Measured properties

## CsB3O5 (d14)
Experimental results
second-harmonic coefficient: 0.75 pm/V